Measured properties

Q: What activation energy of ionic conduction has been measured for Na3P0.62As0.38S4 (for Na)?
A: 0.26 eV.

Task: give the experimental result for HSbP2O8(H2O)4 (for H).
Answer: activation energy of ionic conduction 0.2 eV

Task: give the experimental result for Li10GeP2S12 (thio-LISICON, for Li).
Answer: activation energy of ionic conduction 0.22 eV

Q: What activation energy of ionic conduction has been measured for PbSnF4 (for F)?
A: 0.14 eV.

Q: What activation energy of ionic conduction has been measured for Pb(Zn0.333Nb0.667)0.5(Zr0.47Ti0.53)0.5O3 (ceramic, perovskite, high-temperature region, oxygen vacancy migration, annealed in oxygen at 950 C, for O)?
A: 1.4 eV.

Q: What activation energy of ionic conduction has been measured for Li1.5Al0.5Ge1.5(PO4)3 (ceramic, NASICON-type, melt-quenched glass-ceramic, for Li)?
A: 0.36 eV.

Task: give the experimental result for KCl (one of two parallel contributions, 843 to 1023 K).
Answer: activation energy of ionic conduction 2.4 eV

Q: What activation energy of ionic conduction has been measured for La0.99Ca0.01F2.99 (ceramic, LaF3 type solid solution, for F, 425 to 576 K)?
A: 0.4 eV.